Laboratory data

composition & method & unit cell \\
\hline
TiOCl (orthorhombic) & experiment & a = 3.79 Å, b = 3.38 Å, c = 8.03 Å \\